Values from experiment

Researchers measured Al2SiO5 (andalusite, along b, 298 to 1073 K) and found that its linear thermal expansion coefficient is 8.7 10⁻⁶/K.
Researchers measured Fe (alpha) and found that its linear thermal expansion coefficient is 11.7 10⁻⁶/K.
Researchers measured AlN (ceramic, hot-pressed, 298 to 1273 K) and found that its linear thermal expansion coefficient is 5.54 10⁻⁶/K.
Researchers measured TiB2 (P6/mmm, AlB2 type) and found that its linear thermal expansion coefficient is 6.39 10⁻⁶/K.
When HoB12 (300 to 1300 K) is measured, the linear thermal expansion coefficient is 5.2 10⁻⁶/K.
Researchers measured Mg1.9Zn0.1Al4Si5O18 (hexagonal cordierite (indialite structure), along c, 298 to 1083 K) and found that its linear thermal expansion coefficient is -1.23 10⁻⁶/K.
Researchers measured Zn (P63/mmc, hcp, along a, 273 to 373 K) and found that its linear thermal expansion coefficient is 15 10⁻⁶/K.
When CaLa2S4 (ceramic, described as glass-ceramic) is measured, the linear thermal expansion coefficient is 14.7 10⁻⁶/K.
Researchers measured ZnO (P63mc, wurtzite, along c, 300 K) and found that its linear thermal expansion coefficient is 3.02 10⁻⁶/K.
When Ir (Fm-3m, fcc, 293 to 373 K) is measured, the linear thermal expansion coefficient is 6.63 10⁻⁶/K.
Researchers measured BeAl2O4 (alexandrite, Cr-doped laser rod material) and found that its linear thermal expansion coefficient is 6.8 10⁻⁶/K.
When PbWO4 (I41/a, powder, scheelite, along c, 623 K) is measured, the linear thermal expansion coefficient is 24.45 10⁻⁶/K.
When Mg2Al4Si5O18 (ceramic, cordierite, technical ceramic, typical grade, 300 to 600 K) is measured, the linear thermal expansion coefficient is 2 10⁻⁶/K.
When ZrV2O7 (cubic, high-temperature, 400 to 500 K) is measured, the linear thermal expansion coefficient is -7.1 10⁻⁶/K.
When Nb2O5 (673 to 1123 K) is measured, the linear thermal expansion coefficient is 1.4 10⁻⁶/K.
Researchers measured Cu (commercial purity, typical value) and found that its linear thermal expansion coefficient is 16.7 10⁻⁶/K.
When La2NiO4 (Ruddlesden-Popper, oxygen-excess La2NiO4+delta) is measured, the linear thermal expansion coefficient is 13 10⁻⁶/K.
Researchers measured Ni (at 273 or 293 K) and found that its linear thermal expansion coefficient is 12.8 10⁻⁶/K.
Researchers measured Pu (polycrystal, 273 to 373 K) and found that its linear thermal expansion coefficient is 57 10⁻⁶/K.
Researchers measured KH2PO4 (along c, 200 K) and found that its linear thermal expansion coefficient is 39 10⁻⁶/K.
Researchers measured MgAl2O4 (Fd-3m, normal spinel, 313 K) and found that its linear thermal expansion coefficient is 6 10⁻⁶/K.
Researchers measured Si3N4 (ceramic, hot-pressed with 1 wt% magnesia, 298 to 1273 K) and found that its linear thermal expansion coefficient is 3.5 10⁻⁶/K.
When MgO (ceramic, mean up to the stated temperature) is measured, the linear thermal expansion coefficient is 12.8 10⁻⁶/K.
When KY(WO4)2 (C2/c, along p (optical indicatrix axis)) is measured, the linear thermal expansion coefficient is 1.9 10⁻⁶/K.